Values from experiment

composition	Curie temperature (experimental) [K]
Gd82Rh18 (amorphous)	111
Y3Fe28.1Mo0.9	376
Tb (helimagnetic to ferromagnetic transition)	219.8
ErFe0.925Co0.925V0.15H3.6 (from Arrott plots, metamagnetic transition)	25
Mn0.422Zn0.244Ni0.084Fe2.250O4 (Fd-3m, spinel)	595
Ni	627.4
YCo10.4V1.6 (I4/mmm, ThMn12 type)	710
La0.5Ca0.45K0.05MnO3 (Pnma, powder, orthorhombic perovskite, in 0.05 T)	240
Gd0.60Er0.40NiAl	29
La0.75Ca0.25MnO3	255
Ni0.671Pt0.329 (polycrystal, annealed at 1273 K, slowly cooled; magnetic transition point)	318
Rb2CrCl4	52.4
SmFe10Mo2	460
Er0.187Ho0.813Rh4B4 (polycrystal)	4.95
GdFe4B4 (R1+eFe4B4 tetragonal (eta phase), approximate formula, slight rare-earth excess)	24
CuFe5O8	630
Rh2MnIn (B2, approximate, canted ferromagnet)	105
Eu4As2S	20
Tb0.9Y0.1 (antiferro-ferromagnetic transition on warming, large hysteresis, zero-pressure intercept)	180
FeO(OH) (feroxyhyte (δ))	450
Gd (P63/mmc, hcp, ferromagnetic to paramagnetic)	293.2
Tb (α, hcp, antiferromagnetic to ferromagnetic)	220.15
Pr0.5Dy0.1Sr0.4MnO3	248
Tb3Fe5O12	554.2